Experimental results

By experiment, one obtains for Si3N4 (amorphous, with Si) a size of the conduction band offset of 2.2 eV.
Measurements on SiO2 (amorphous, film, PECVD SiO2, with Ga2O3, SiO2's edge is higher) yield a size of the conduction band offset of 3.1 eV.
By experiment, one obtains for Al2O3 (4H-SiC, with SiC, Al2O3's edge is higher) a size of the conduction band offset of 1.7 eV.
Measurements on Lu2O3 (film, ALD film, with Ge, Lu2O3's edge is higher) yield a size of the conduction band offset of 2.1 eV.
By experiment, one obtains for AlN (with GaN) a size of the conduction band offset of 2.1 eV.
Measurements on MoS2 (monolayer, stacked monolayer heterobilayer, with WSe2, WSe2's edge is higher) yield a size of the conduction band offset of 0.76 eV.
Measurements on CdS (amorphous Si on cleaved CdS, staggered gaps, with Si, Si's edge is higher) yield a size of the conduction band offset of 0.24 eV.
By experiment, one obtains for Al2O3 (film, sputtered Al2O3, type II, with Ga2O3, Al2O3's edge is higher) a size of the conduction band offset of 3.16 eV.
Measurements on Si (thermally grown amorphous oxide, with SiO2, SiO2's edge is higher) yield a size of the conduction band offset of 3.2 eV.
Measurements on Ga2O3 (ZrO2 by ALD, with ZrO2, ZrO2's edge is higher) yield a size of the conduction band offset of 1.2 eV.
Measurements on AlN ((0001) face, wurtzite, with GaN) yield a size of the conduction band offset of 2 eV.
Measurements on Si3N4 (amorphous, film, tunnelling barrier from n+ poly-Si gate, with Si, Si3N4's edge is higher) yield a size of the conduction band offset of 2.1 eV.